Researchers measured WSi2 and found that its resistivity is 40 μΩ cm. Researchers measured Nd (P63/mmc, approximately A3 (hexagonal), 273 K) and found that its resistivity is 72 μΩ cm.